[measured] Cr: Néel temperature = 312 K
[measured] Ba3CoSb2O9 (P63/mmc): Néel temperature = 3.8 K
[measured] Cr2O3 (R-3c, eskolaite (α), approximate): Néel temperature = 308 K
[measured] HoSb (Fm-3m, NaCl type): Néel temperature = 5.5 K
[measured] CaCrO3 (orthorhombic perovskite, parasitic ferromagnetism below this temperature): Néel temperature = 90 K
[measured] BiCoO3 (powder, tetragonal): Néel temperature = 470 K
[measured] Cr (Im-3m, bcc, bulk): Néel temperature = 312 K
[measured] GdScSb (P4/nmm, CeFeSi type, approximate): Néel temperature = 55 K
[measured] CrN: Néel temperature = 273 K
[measured] MnS2 (Pa-3, pyrite, C2): Néel temperature = 48.2 K
[measured] DyBa2Cu3O7 (Dy sublattice ordering, for Dy): Néel temperature = 0.91 K
[measured] FeOOH (α (goethite)): Néel temperature = 403 K